Values from experiment

[measured] Rh1.4As: superconducting temperature = 0.56 K
[measured] Rh (Fm-3m, fcc): superconducting temperature = 0.0003 K
[measured] HgMg2: superconducting temperature = 0.48 K
[measured] Nb3Al: superconducting temperature = 17 K
[measured] NbN (Fm-3m, film, B1 type, sputtered film, Tco): superconducting temperature = 15 K
[measured] Rh (Fm-3m, fcc): superconducting temperature = 0.00032 K
[measured] Nb0.44Ti0.56 (annealed 16 h at 1300 C): superconducting temperature = 9 K
[measured] La1.89Sr0.11CuO4 (16O sample): superconducting temperature = 26 K
[measured] Nb0.75Mo0.25 (bcc): superconducting temperature = 3.4 K
[measured] YBa2Cu3O6.75 (approximate, plateau with partial oxygen ordering): superconducting temperature = 60 K
[measured] Re3B: superconducting temperature = 4.8 K
[measured] Bi2Sr2CuO6 (Bi2201, onset): superconducting temperature = 8 K
[measured] Th2C3 (A2C3 structure, cubic): superconducting temperature = 4.1 K
[measured] YBa2Cu3O6.45 (oxygen content inferred from lattice parameters): superconducting temperature = 45 K
[measured] Cr3Ru (Pm-3n, A15): superconducting temperature = 2.1 K
[measured] Yb0.6Ca0.4Ba1.6Sr0.4Cu3O6.01 (polycrystal, tetragonal RE-123 structure, onset of diamagnetic shielding): superconducting temperature = 49 K